Mo (298 K) | measured | cohesive energy 157.6 kcal/mol
Al (enthalpy of formation of gaseous atoms, 298 K) | measured | cohesive energy 78 kcal/mol
Al (heat of sublimation to monatomic gas at 298 K, 298 K) | measured | cohesive energy 78.1 kcal/mol
Nb (latent heat of sublimation) | measured | cohesive energy 185 kcal/mol